When Pb (heat of atomization from standard state, 298 K) is measured, the cohesive energy is 46 kcal/mol.
Researchers measured As and found that its cohesive energy is 72.3 kcal/mol.
Researchers measured Ti (P63/mmc, hcp, latent heat of sublimation) and found that its cohesive energy is 112 kcal/mol.
When Ar (solid) is measured, the cohesive energy is 1.9 kcal/mol.
When BaSe (six-coordinate structure) is measured, the cohesive energy is 186 kcal/mol.
When La (sublimation enthalpy at 25 C, 298 K) is measured, the cohesive energy is 101 kcal/mol.
When Sn (atomisation enthalpy at 298 K, 298 K) is measured, the cohesive energy is 72 kcal/mol.
When Ta (sublimation enthalpy at 298 K, 298 K) is measured, the cohesive energy is 186.8 kcal/mol.
When Pt (heat of atomization at 298 K, 298 K) is measured, the cohesive energy is 135.2 kcal/mol.
Researchers measured Mg (enthalpy of sublimation) and found that its cohesive energy is 34.8 kcal/mol.
When Ag (enthalpy of atomisation at 298 K, 298 K) is measured, the cohesive energy is 68.4 kcal/mol.
When Ni (heat of atomization at 25 C, 298 K) is measured, the cohesive energy is 101.26 kcal/mol.
When InSb (F-43m, zincblende) is measured, the cohesive energy is 128 kcal/mol.
When Nb (298 K) is measured, the cohesive energy is 184 kcal/mol.
When Sr (Fm-3m, ccp, heat of atomization at 25 C, 298 K) is measured, the cohesive energy is 39.1 kcal/mol.
Researchers measured CuBr and found that its cohesive energy is 132.8 kcal/mol.
Researchers measured Nb (0 K) and found that its cohesive energy is 172 kcal/mol.
When Sb (enthalpy of atomization at 300 K, 300 K) is measured, the cohesive energy is 63 kcal/mol.
When B (enthalpy of atomisation at 298 K, 298.15 K) is measured, the cohesive energy is 132.8 kcal/mol.
Researchers measured Be (sublimation heat at 0 K, 0 K) and found that its cohesive energy is 78 kcal/mol.
When Na (heat of sublimation) is measured, the cohesive energy is 26.91 kcal/mol.
When Ba (Im-3m, bcc, enthalpy of atomization at 298 K, 298 K) is measured, the cohesive energy is 41.7 kcal/mol.
When Rh (enthalpy of atomisation at 298 K, 298 K) is measured, the cohesive energy is 133 kcal/mol.
Researchers measured Mo (Im-3m, bcc, latent heat of sublimation) and found that its cohesive energy is 155 kcal/mol.
When CsCl (Pm-3m, CsCl type) is measured, the cohesive energy is 151.3 kcal/mol.
Researchers measured Ti (P63/mmc, hcp, heat of atomization, approximate, 298 K) and found that its cohesive energy is 112.7 kcal/mol.
When Th (Fm-3m, fcc, heat of sublimation) is measured, the cohesive energy is 136.6 kcal/mol.
When B (enthalpy of atomisation at 298 K, 298 K) is measured, the cohesive energy is 133 kcal/mol.
When Tm (hcp, heat of sublimation) is measured, the cohesive energy is 58 kcal/mol.
Researchers measured Na (heat of atomization at 25 C, 298 K) and found that its cohesive energy is 25.98 kcal/mol.
When Th (Fm-3m, α, A1, heat of sublimation at 298 K, 298 K) is measured, the cohesive energy is 137.5 kcal/mol.
When Ni (heat of sublimation to atoms at 25 C, 298 K) is measured, the cohesive energy is 102.8 kcal/mol.